compound & method & linear thermal expansion coefficient [10⁻⁶/K] \\
\hline
ZrSiO4 (ceramic, substantially pure body, 298 to 873 K) & experiment & 4.3 \\
LiAlO2 (P41212, γ, tetragonal, along a) & experiment & 7.1 \\
Ti (polycrystal, commercially pure, annealed sheet, 273 to 373 K) & experiment & 8.64 \\
PrBa2Cu3O7 (orthorhombic) & experiment & 8.5 \\
Dy2S3 & experiment & 14.4 \\
Al4.78Si1.22O9.61 (mullite, along a, 1273 to 1673 K) & experiment & 6.2 \\
TaC (fcc) & experiment & 5.5 \\
BaAl2Si2O8 (polycrystal, celsian, 293 to 373 K) & experiment & 2.7 \\
TaB2 (along c, 300 to 1000 K) & experiment & 7.14 \\
SiC (along c, 298 K) & experiment & 3.2 \\
CsI (Pm-3m, CsCl type) & experiment & 47 \\
BaTiO3 (orthorhombic, 174 to 277 K) & experiment & 11.4 \\
Al (400 K) & experiment & 23.9 \\
Zr0.89Sc0.10Ce0.01O1.95 (ceramic, 298 to 1273 K) & experiment & 12.1 \\
Cu (700 K) & experiment & 19.4 \\
SiO2 (high quartz (β), mean linear coefficient, alpha_1000) & experiment & 0 \\
Cr (373 to 473 K) & experiment & 7.3 \\
P (white, mean value, solid below melting point) & experiment & 124 \\
HfMgMo1.5W1.5O12 (mean linear, one third of volume) & experiment & -2.06 \\
Al2O3 (ruby, ruby, about 0.05 wt% Cr2O3, in the basal plane, 298 K) & experiment & 5 \\
KAlSi3O8 (orthoclase, along b, 298 K) & experiment & -2.3 \\
Lu2O3 (293 to 1273 K) & experiment & 7.8 \\
KCl (300 K) & experiment & 39 \\
Gd3Sc2Ga3O12 (cubic garnet, 300 K) & experiment & 7.8 \\